Experimental results

compound & method & bond length [Å] \\
\hline
PtBr3 (mean, Pt(II) site, for Pt-Br) & experiment & 2.445 \\
Lu2SiO5 (C2/c, monoclinic, mean, 6-coordinate Lu(II) site, for Lu-O) & experiment & 2.229 \\
NbC (fcc, NbC1-x, for Nb-C) & experiment & 2.2355 \\
Na2Mg3Al2Si8O22(OH)2 (glaucophane, mean of six, M2 site, for Al-O) & experiment & 1.943 \\
Mg(PO2Cl2)2(POCl3)2 (P-1, P(4)-O(6), PO2Cl2 group, for P-O) & experiment & 1.44 \\
Sb6O7(SO4)2 (shortest Sb(III)-O distance, for Sb-O) & experiment & 1.994 \\
TbNiC2 (for C-Tb) & experiment & 2.653 \\
LaCo0.5Ti0.5O3 (Pnma, powder, orthorhombic perovskite, shortest bond, disordered Co/Ti site, for Co/Ti-O, 295 K) & experiment & 1.946 \\